Measured properties

By experiment, one obtains for Pr2Fe17N2.5 (R-3m, Th2Zn17 type) a unit cell of a = 8.77 Å, c = 12.64 Å.
Measurements on Ti2GaC (MAX phase) yield a unit cell of a = 3.07 Å, c = 13.52 Å.
By experiment, one obtains for Cu3Ge (ε1, distorted orthorhombic, Ag3Sn type) a unit cell of a = 2.645 Å, b = 4.549 Å, c = 4.198 Å.
Measurements on KAlSiO4 (kaliophilite, hexagonal, synthetic) yield a unit cell of a = 5.2 Å, c = 8.6 Å.
By experiment, one obtains for K2Ga2P8O24 (Ga2K2P8O24 type) a unit cell of a = 5.138 Å, b = 12.29 Å, c = 16.802 Å.
By experiment, one obtains for PrTm3S6 (monoclinic, unique axis c (gamma angle given)) a unit cell of a = 10.88 Å, b = 11.18 Å, c = 3.94 Å.
Measurements on NaFe4Sb12 (Im-3, filled skutterudite) yield a unit cell of a = 9.177 Å.
By experiment, one obtains for BaYb0.5Nb0.5O3 ((NH4)3FeF6 type) a unit cell of a = 8.374 Å.
Measurements on Pm (hP4, 298 K) yield a unit cell of a = 3.65 Å, c = 11.65 Å.
Measurements on SrLiH3 (Pm-3m, inverse cubic perovskite, 298 K) yield a unit cell of a = 3.833 Å.
Measurements on ZrO2 (tetragonal, fluorite-type (face-centred) cell, 298 K) yield a unit cell of a = 5.082 Å, c = 5.189 Å.
Measurements on TmRu3B2 (P6/mmm, hexagonal CeCo3B2 type) yield a unit cell of c = 3.01 Å.
By experiment, one obtains for In (tetragonal, body-centred cell, 298 K) a unit cell of a = 3.251 Å.
By experiment, one obtains for Nd4Br6S3 a unit cell of a = 29.346 Å, b = 7.156 Å.
Measurements on Th3Pd5 (P-62m, Th3Pd5 type) yield a unit cell of a = 7.149 Å, c = 3.899 Å.
By experiment, one obtains for Sb2Se3 a unit cell of a = 11.687 Å.
Measurements on Gd2Co17 (rhombohedral) yield a unit cell of a = 8.365 Å, c = 12.184 Å.
By experiment, one obtains for Li0.67TaS2 (powder, α (2s-derived), alkali content x approximately 2/3) a unit cell of c = 12.88 Å.
By experiment, one obtains for NH4I (Pm-3m, CsCl type (B2), 290 K) a unit cell of a = 4.38 Å.
Measurements on Mn2SnO4 (Fd-3m, spinel) yield a unit cell of a = 8.879 Å.
Measurements on BaTe (cubic, 298 K) yield a unit cell of a = 7.004 Å.
By experiment, one obtains for TaAl3 (I4/mmm, TiAl3 type, face-centred tetragonal cell) a unit cell of a = 5.433 Å, c = 8.553 Å.
By experiment, one obtains for BaFe2S4 (I4/mcm, α) a unit cell of a = 8.111 Å, c = 5.59 Å.
Measurements on HCN (I4mm, phase I (tetragonal, high-temperature)) yield a unit cell of a = 4.63 Å, c = 4.34 Å.